Measured properties

- Zr0.85Y0.15O1.925 (Fm-3m, cubic fluorite, 873 K): indentation hardness (experimental) 3 GPa
- Ba(Mg0.33Ta0.67)O3 (ceramic, minor BaTa2O6 and Ba4Ta2O9 secondary phases): indentation hardness (experimental) 12 GPa